Rb2CdSn2S6 (monoclinic) by measurement -> monoclinic angle β 113.89 °